{"formula": "Ni (Fm-3m, fcc, mean over 0-100 C, 273 to 373 K)", "source": "experimental", "heat capacity [J/(mol K)]": 26}
{"formula": "Ni (298 K)", "source": "experimental", "heat capacity [J/(mol K)]": 26}
{"formula": "Zr (298.15 K)", "source": "experimental", "heat capacity [J/(mol K)]": 25}
{"formula": "Al2O3 (corundum)", "source": "experimental", "heat capacity [J/(mol K)]": 76}